Laboratory data

| formula | zone-centre TO phonon [cm⁻¹], experimental |
|---|---|
| In0.53Ga0.47As (F-43m, zincblende, InAs-type mode, 298 K) | 224 |
| AgF (Fm-3m, film, rock-salt, 143 K) | 176 |
| RbBr | 89.3 |
| SrF2 (Fm-3m, fluorite, F1u mode) | 219 |